Laboratory data

Experiments find that Sn (tetragonal) has a melting point of 231.8 °C.
Experiments find that TiO2 (P42/mnm, rutile) has a melting point of 1842 °C.
Experiment gives Be3N2 (Ia-3, anti-Mn2O3 type, with simultaneous slow decomposition) a melting point of 2200 °C.
Experiments find that Mn3Al2Si3O12 (Ia-3d, spessartine) has a melting point of 1200 °C.
Experiments find that PdBe has a melting point of 1465 °C.
Experiment gives RbCl a melting point of 715 °C.
Experiment gives Mo3Al a melting point of 2150 °C.
Experiment gives InI (orthorhombic) a melting point of 365 °C.
Experiment gives AlI3 (dimeric, approximate) a melting point of 190 °C.
Experiment gives Sr(NO3)2 (Pa-3) a melting point of 645 °C.
Experiment gives PuF6 (Pnma, orthorhombic) a melting point of 52 °C.
Experiments find that Au0.244Cu0.756 has a melting point of 1000 °C.
Experiment gives CoGa2O4 (Fd-3m, spinel) a melting point of 1825 °C.
Experiment gives K2GeF6 (hexagonal) a melting point of 730 °C.
Experiment gives Na3GdCl6 (incongruent) a melting point of 500 °C.
Experiment gives K2BaAl4Si8O24 (hyalophane) a melting point of 1350 °C.
Experiments find that DyI3 (R-3, FeCl3 type) has a melting point of 978 °C.
Experiments find that Rb2O3 (I-43d, Th3P4 type) has a melting point of 489 °C.
Experiment gives Zr2Be17 a melting point of 1980 °C.
Experiment gives Al6Si2O13 (Pbam, mullite, congruent, metastable conditions, approximate) a melting point of 1880 °C.
Experiment gives Kr (fcc) a melting point of -157 °C.
Experiments find that WS2 (tungstenite) has a melting point of 1800 °C.
Experiment gives PBr17 a melting point of 14.5 °C.
Experiments find that Cd (distorted hexagonal) has a melting point of 321.07 °C.
Experiment gives Li2CdGeS4 (orthorhombic) a melting point of 892.2 °C.
Experiments find that SnO (tetragonal) has a melting point of 977 °C.
Experiments find that Th2Al3 (incongruent) has a melting point of 1394 °C.
Experiment gives S (β, monoclinic) a melting point of 119 °C.
Experiments find that Ag7SnS5I (cubic) has a melting point of 816 °C.
Experiment gives RuF5(SF4) a melting point of 150 °C.
Experiments find that Na3ErCl6 (incongruent) has a melting point of 542 °C.
Experiments find that Tb(NO3)3(H2O)6 (melts in its own crystal water) has a melting point of 89.3 °C.